composition & method & ordered moment [μB] \\
\hline
NaNiF3 (Pnma, orthorhombic, for Ni, 4.2 K) & experiment & 2 \\